Au2Bi is a metallic conductor, and has no bandgap. BeS possesses a bandgap of around 5.5 eV. What is the bandgap of FeBe2? It has none, as it is a metal. The bandgap of TaBe12 is 0 eV, as it is metallic.